According to lab measurements, ZnSe (cubic) has an elastic constant C12 of 52 GPa.

According to lab measurements, InAs (adiabatic, 298 K) has an elastic constant C12 of 45 GPa.